{"formula": "Li0.55Zn0.2Ti0.2V0.05Fe2O4 (Fd-3m, ceramic, spinel)", "source": "lab-measured", "Curie temperature [°C]": 462}